Laboratory data

| composition | linear thermal expansion coefficient [10⁻⁶/K], measured |
|---|---|
| Sn (β, in the basal plane, 200 K) | 14.8 |
| Al (500 K) | 24.3 |
| NaBrO3 (493 K) | 46.5 |
| La2Se3 (300 to 800 K) | 11.9 |
| Al (99.99% Al, mean over range, 283 to 333 K) | 22.06 |
| MoBe22 (mean up to 200 C) | 21.5 |
| Al2TiO5 (along b) | 20.5 |
| Al2O3 (sapphire, substrate) | 7.5 |
| Dy2O3 (Ia-3, C-type rare earth, approximate, common value for several rare-earth oxides, 298 to 933 K) | 8.1 |
| SiC (ceramic, sintered) | 4.2 |
| Cr0.65Mo0.35 (well-annealed alloy, provisional values, 1000 K) | 10.2 |
| Be (700 K) | 17.8 |
| Ru (in the basal plane, 200 K) | 4.8 |
| C (graphite, pyrolytic graphite, oriented crystallites, along c) | 20 |
| BN (hexagonal, along c) | 40.5 |
| HfO2 (ceramic, monoclinic, mean up to the stated temperature) | 5.5 |